Experiment gives MnSn(OH)6 (P42/n, tetrawickmanite, X-ray density) a density of 3.8 g/cm³. Experiments find that Sn (polycrystal, rod) has a density of 7.3 g/cm³. Experiment gives LiFePO4 (triphylite) a density of 3.5 g/cm³. Experiment gives Ca2(BN2)Cl (orthorhombic, from X-ray cell) a density of 2.5 g/cm³. Experiments find that CaMg(CO3)2 (dolomite, specific gravity) has a density of 2.8 g/cm³. Experiment gives PbCrO4 (specific gravity 60/60 F, 289 K) a density of 6.1 g/cm³. Experiment gives ZnWO4 a density of 7.8 g/cm³. Experiments find that AgMg (beta', 200 K) has a density of 6.1 g/cm³. Experiment gives SiO2 (high-temperature cristobalite (cubic), high-temperature form) a density of 2.2 g/cm³. Experiments find that SiO has a density of 2.2 g/cm³. Experiment gives NaCl (rocksalt, 298 K) a density of 2.2 g/cm³. Experiments find that Al2O3 (R-3c, polycrystal, α, slurry-spun continuous fiber, >99% alumina) has a density of 4 g/cm³.